H3PO3 (orthorhombic) by measurement -> unit cell a = 7.257 Å
FeVO4 by measurement -> unit cell a = 8.057 Å, b = 9.347 Å, c = 6.714 Å